Measured properties

composition & method & refractive index \\
\hline
TiO2 (P42/mnm, at 610 nm, rutile, along c) & experiment & 2.9 \\
B (polycrystal, at 671 nm, thin section, 96-98% B, 1-3% carbon) & experiment & 2.5 \\
Al23O27N5 (ceramic, at 480 nm, AlON) & experiment & 1.8 \\
Si (at 700 nm) & experiment & 3.8 \\
Ca2Mn(AsO4)2(H2O)2 (at 589 nm, greatest principal value) & experiment & 1.8 \\
Cs2Pt(NO2)4Cl2 (isomer with Cl trans to Cl, greatest principal value) & experiment & 1.8 \\
ZnO (along c, 298 K) & experiment & 2 \\
NH4H2PO4 (at 347 nm, in the basal plane, 293 K) & experiment & 1.6 \\
C (P63/mmc, at 546 nm, graphite, along c) & experiment & 1.8 \\
BaB2O4 (at 590 nm, trigonal, along c) & experiment & 1.6 \\
Sn (at 589.3 nm, bulk tin) & experiment & 1.5 \\
K2FeCl4(H2O)2 (at 589 nm, douglasite, least principal value) & experiment & 1.5 \\